| formula | unit cell, measured |
|---|---|
| U (α, 293 K) | a = 2.848 Å, b = 5.858 Å, c = 4.946 Å |
| CO2 (dry ice, cubic) | a = 5.6 Å |